{"formula": "KC60 (fcc rock-salt, 473 K)", "source": "experimental", "unit cell": "a = 14.07 Å"}
{"formula": "Tl0.5Pb0.5Sr2CuO5 (P4/mmm, polycrystal, 1201, semiconducting sample, 900 C, quenched in liquid N2, oxygen nonstoichiometric)", "source": "experimental", "unit cell": "a = 3.726 Å, c = 9.055 Å"}
{"formula": "BiCoO3 (tetragonal perovskite, 300 K)", "source": "experimental", "unit cell": "a = 3.729 Å, c = 4.724 Å"}
{"formula": "U2Pt2In (P4/mbm, U3Si2 type)", "source": "experimental", "unit cell": "a = 7.654 Å, c = 3.725 Å"}
{"formula": "Ni0.9335Ge0.0665 (fcc solid solution)", "source": "experimental", "unit cell": "a = 3.535 Å"}
{"formula": "GdVO3 (orthorhombic)", "source": "experimental", "unit cell": "a = 5.342 Å, b = 5.604 Å, c = 7.637 Å"}
{"formula": "Sm0.667Cu3Ti4O12 (ceramic)", "source": "experimental", "unit cell": "a = 7.4 Å"}
{"formula": "ThGe2 (α)", "source": "experimental", "unit cell": "a = 4.141 Å, c = 14.22 Å"}
{"formula": "KLaF4 (P-6, β1, hexagonal)", "source": "experimental", "unit cell": "a = 6.53 Å, c = 3.8 Å"}
{"formula": "NiAl3 (orthorhombic)", "source": "experimental", "unit cell": "a = 6.611 Å, b = 7.367 Å, c = 4.812 Å"}
{"formula": "ZrAg (P4/nmm, TiCu type (B11))", "source": "experimental", "unit cell": "a = 3.47 Å"}
{"formula": "Li0.16PbTiS3 (monoclinic)", "source": "experimental", "unit cell": "a = 5.81 Å, b = 5.74 Å, c = 23.8 Å"}
{"formula": "ZnF2 (P42/mnm, C4 (rutile) type)", "source": "experimental", "unit cell": "a = 4.73 Å, c = 3.15 Å"}
{"formula": "TaS2 (powder, trigonal)", "source": "experimental", "unit cell": "a = 3.36 Å, c = 5.89 Å"}
{"formula": "TbB6 (cubic, CsCl type)", "source": "experimental", "unit cell": "a = 4.102 Å"}
{"formula": "TaSe2 (P63/mmc, 2Ha-NbS2 type)", "source": "experimental", "unit cell": "c = 12.696 Å"}
{"formula": "CsBr (Pm-3m, CsCl type, 288 K)", "source": "experimental", "unit cell": "a = 4.287 Å"}
{"formula": "Co3Sn2S2 (rhombohedral, 180 K)", "source": "experimental", "unit cell": "c = 13.157 Å"}
{"formula": "TiO2 (I41/amd, powder, anatase, 973 K)", "source": "experimental", "unit cell": "a = 3.8 Å, c = 9.597 Å"}
{"formula": "NH4Ga(SO4)2(H2O)12 (cubic alum, 298 K)", "source": "experimental", "unit cell": "a = 12.267 Å"}
{"formula": "SiC (21R, 300 K)", "source": "experimental", "unit cell": "a = 3.073 Å, c = 52.78 Å"}
{"formula": "Na0.8Ca0.2Al1.2Si2.8O8 (plagioclase, triclinic, synthesized 120 C below solidus)", "source": "experimental", "unit cell": "a = 8.158 Å, b = 12.87 Å, c = 7.105 Å"}
{"formula": "Ni2In (NiAs type)", "source": "experimental", "unit cell": "a = 4.2 Å"}
{"formula": "Al3(PO4)(SO4)2(OH)2(H2O)14 (rossiantonite, triclinic)", "source": "experimental", "unit cell": "b = 10.96 Å"}
{"formula": "HgSe (F-43m, zincblende)", "source": "experimental", "unit cell": "a = 6.09 Å"}
{"formula": "Ba7.698Ga15.637Mg0.026Sn30.639 (I-43m, type-VIII clathrate, 300 K)", "source": "experimental", "unit cell": "a = 11.598 Å"}
{"formula": "ThCo (CrB type)", "source": "experimental", "unit cell": "a = 3.74 Å, b = 10.88 Å, c = 4.16 Å"}
{"formula": "NiSbS (ullmannite, natural mineral, Montenarba, Sardinia)", "source": "experimental", "unit cell": "a = 5.905 Å"}
{"formula": "SiC (P63mc, 4H, 300 K)", "source": "experimental", "unit cell": "a = 3.07 Å, c = 10.1 Å"}
{"formula": "Ba8NiZn7Ge38 (Pm-3n, type-I clathrate, 298 K)", "source": "experimental", "unit cell": "a = 10.754 Å"}
{"formula": "CuAlSe2 (I-42d, chalcopyrite, 298 K)", "source": "experimental", "unit cell": "a = 5.617 Å, c = 10.92 Å"}
{"formula": "ScH2 (Fm-3m, CaF2 type)", "source": "experimental", "unit cell": "a = 4.785 Å"}